Experimental results

KYSiS4 (monoclinic) | measured | monoclinic angle β 108.1 °
K3Nd(PO4)2 (monoclinic) | measured | monoclinic angle β 90.95 °
Mo2As3 | measured | monoclinic angle β 124.57 °
LuBr3(H2O)6 (monoclinic) | measured | monoclinic angle β 93.42 °